Values from experiment

[lab-measured] Si (n-type, with Ag, 300 K): Schottky barrier for electrons = 0.78 eV
[lab-measured] Si (n-type, with GdSi2): Schottky barrier for electrons = 0.38 eV
[lab-measured] Si ((100) face, epitaxial, 8-fold and 7-fold 2x1 interface, with CoSi2): Schottky barrier for electrons = 0.71 eV
[lab-measured] GaAs (n-type, with Ag): Schottky barrier for electrons = 0.82 eV
[lab-measured] SiC (P63mc, (0001) face, 6H, n-type, centre of local barrier distribution, diode with ideality factor 1.06, with Pd): Schottky barrier for electrons = 1.271 eV
[lab-measured] Si (n-type Si, with HfSi2): Schottky barrier for electrons = 0.53 eV
[lab-measured] GaP (n-type, with Au): Schottky barrier for electrons = 1.39 eV
[lab-measured] WSe2 (extracted with tunnelling model assuming 1.3 eV gap, with Ni): Schottky barrier for electrons = 0.54 eV
[lab-measured] GaAs (n-type, after heat treatment at 350 C, ideality factor 1.01, with Au): Schottky barrier for electrons = 0.86 eV
[lab-measured] CuInS2 (ideality factor 1.25, with Au): Schottky barrier for electrons = 0.85 eV
[lab-measured] SiC (P63mc, 6H, n-type, oxide-like interface layer suspected, with Cr): Schottky barrier for electrons = 1.32 eV
[lab-measured] GaN (InN/GaN heterojunction, nearly temperature independent, with InN, 300 to 400 K): Schottky barrier for electrons = 1.25 eV
[lab-measured] GaAs (thick diode, with Au): Schottky barrier for electrons = 0.9 eV
[lab-measured] C (film, (111) face, diamond, P-doped n-type, homoepitaxial, oxygen-terminated surface, with Ni, 573 K): Schottky barrier for electrons = 4.3 eV
[lab-measured] GaAs (n-type; average where reported values spread, with Mg, 300 K): Schottky barrier for electrons = 0.66 eV
[lab-measured] SiO2 (amorphous, film, with Cr, 298 K): Schottky barrier for electrons = 3.27 eV
[lab-measured] SiO2 (amorphous, film, relative to Al barrier set at 3.2 eV, with Cu): Schottky barrier for electrons = 3.8 eV
[lab-measured] SiC (P63mc, (0001) face, 6H, n-type, Si-terminated face, epitaxial Ti, annealed at 700 C, with Ti): Schottky barrier for electrons = 1.04 eV
[lab-measured] GaN (film, 5e+17 carriers per cm³, n-type, sputtered Cu, ideality factor 1.2, with Cu, 298 K): Schottky barrier for electrons = 1.15 eV
[lab-measured] Si ((111) face, n-type, epitaxial type-B interface, with NiSi2): Schottky barrier for electrons = 0.79 eV
[lab-measured] Si ((111) face, type A epitaxial NiSi2, with NiSi2): Schottky barrier for electrons = 0.65 eV
[lab-measured] Si (with Cu, 300 K): Schottky barrier for electrons = 0.69 eV
[lab-measured] SiC (F-43m, (100) face, 3C, grown on 3C-SiC, with Ni): Schottky barrier for electrons = 0.56 eV
[lab-measured] Si (n-type, highest reported value, with Cu, 300 K): Schottky barrier for electrons = 0.8 eV